Experimental results

As measured, PuAl2 is found to have a density of 8.1 g/cm³.

B (crystalline boron, 298 K) was studied experimentally, and its density equals 2.3 g/cm³.

As measured, Mg(BrO3)2(H2O)6 (cubic, 298 K) is found to have a density of 2.3 g/cm³.

Mg (specific gravity relative to water at 4 C) was studied experimentally, and its density equals 1.7 g/cm³.

As measured, KInSnS4 (hexagonal, calculated from X-ray cell) is found to have a density of 3.2 g/cm³.

H2O (amorphous, low-density amorphous ice, 110 K) was studied experimentally, and its density equals 0.94 g/cm³.

As measured, MgB6O10(H2O)5 (Pbca, orthorhombic, aksaite, directly measured) is found to have a density of 2 g/cm³.

As measured, LiLa3GeS7 (hexagonal, X-ray density) is found to have a density of 4.4 g/cm³.

MgFe2O4 (spinel) was studied experimentally, and its density equals 4.5 g/cm³.

As measured, Al4(OH)8Si4O10 (metahalloysite, calculated from the unit cell) is found to have a density of 2.6 g/cm³.

As measured, Zr (α, hcp) is found to have a density of 6.5 g/cm³.

As measured, Hf2Si (I4/mcm, Al2Cu type) is found to have a density of 11 g/cm³.

Nb3P was studied experimentally, and its density equals 7.9 g/cm³.

Pb2P2Se6 was studied experimentally, and its density equals 6.1 g/cm³.

Fe (polycrystal, hot-pressed powder, 100% of theoretical density) was studied experimentally, and its density equals 7.9 g/cm³.

As measured, CaO (298 K) is found to have a density of 3.3 g/cm³.

As measured, TaAs2 (C2/m, NbAs2 type, X-ray density) is found to have a density of 10 g/cm³.

Fe3Al (ordered bcc) was studied experimentally, and its density equals 6.7 g/cm³.

As measured, Pu (polycrystal, ε, earlier, less pure samples, in the phase's high-temperature range) is found to have a density of 16 g/cm³.

As measured, Sn (α (grey tin), 286 K) is found to have a density of 5.8 g/cm³.

CeN was studied experimentally, and its density equals 8.1 g/cm³.

Y3Al5O12 (Ce-doped scintillator) was studied experimentally, and its density equals 4.6 g/cm³.

As measured, CoSi2 (Fm-3m, fluorite) is found to have a density of 4.9 g/cm³.

CaCO3 (chalk, pigment, from specific gravity) was studied experimentally, and its density equals 2.7 g/cm³.

UOS was studied experimentally, and its density equals 9.6 g/cm³.

As measured, Na4SnSe4(H2O)16 (monoclinic, calculated from X-ray cell) is found to have a density of 2.2 g/cm³.

Nb (300 K) was studied experimentally, and its density equals 8.6 g/cm³.

Ga (orthorhombic C, 298 K) was studied experimentally, and its density equals 5.9 g/cm³.

Cu3AsS4 (lusonite, natural mineral, 298 K) was studied experimentally, and its density equals 4.5 g/cm³.

As measured, Mg(AsO3OH)(H2O)7 (C2/c, rösslerite, calculated from X-ray cell) is found to have a density of 1.9 g/cm³.

As measured, FeAsS (P21/c, arsenopyrite) is found to have a density of 6.1 g/cm³.

Sr0.75Ba0.25Nb2O6 was studied experimentally, and its density equals 5.4 g/cm³.